Laboratory data

formula & method & pressure derivative of the bulk modulus \\
\hline
TeO2 (orthorhombic) & experiment & 4.3 \\
H2 (solid, Vinet fit to 5.4-26.5 GPa data, 4 K) & experiment & 7.19 \\
KBr (Fm-3m, rock salt, isothermal modulus, 300 K) & experiment & 5.42 \\
GaN (4-coordinate) & experiment & 3 \\
MgO (adiabatic, chord to 2.07 kbar, 296 K) & experiment & 4.497 \\
NH3(H2O) (ammonia monohydrate I) & experiment & 4.2 \\
InN (Fm-3m, rocksalt) & experiment & 5 \\
CaS & experiment & 4.2 \\
UAsS & experiment & 3.7 \\
KCl (Fm-3m, rock-salt) & experiment & 5.34 \\
CaMgSi2O6 (C2/c, diopside, 300 K) & experiment & 4.5 \\
Ta (isothermal, 298 K) & experiment & 3.842 \\
Mg1.8Fe0.2SiO4 (Fd-3m, ringwoodite, hydrous, about 1 wt% H2O; adiabatic, finite strain fit, 298 K) & experiment & 5.3 \\
ZnS (F-43m, sphalerite) & experiment & 4.91 \\
Ag (adiabatic, 298 K) & experiment & 6.18 \\
In & experiment & 5.5 \\